Measured properties

Nd5Co19B6 | experimental | saturation moment per atom 0.717 μB
La0.5Eu0.2Ba0.3MnO3 (R-3c, polycrystal, rhombohedral) | experimental | saturation moment per atom 0.74 μB
CeSi1.80 (I41/amd, α-ThSi2 type, approximate, per Ce atom) | experimental | saturation moment per atom 0.11 μB
MgRh0.5Fe1.5O4 (Fd-3m, polycrystal, spinel) | experimental | saturation moment per atom 0.133 μB
Ba3Ni2Fe24O41 (Z-type hexagonal ferrite, 0 K) | experimental | saturation moment per atom 0.351 μB
NiFeAlO4 (quenched from 1350 C, extrapolated to 0 K) | experimental | saturation moment per atom 0.06 μB
Cr0.3Ni0.7Fe2O4 (Fd-3m, spinel, 10 K) | experimental | saturation moment per atom 0.313 μB
Sr1.85Nd0.15FeMoO6 (I4/m, polycrystal, tetragonal double perovskite, 100 K) | experimental | saturation moment per atom 0.283 μB
EuS (Fm-3m, NaCl type) | experimental | saturation moment per atom 3.48 μB
ErAl2 | experimental | saturation moment per atom 2.35 μB
Pd3Fe (atomically ordered, extrapolated to 0 K and infinite field, 0 K) | experimental | saturation moment per atom 1.09 μB
Ba3Ni2Fe24O41 (Z-type hexaferrite) | experimental | saturation moment per atom 0.351 μB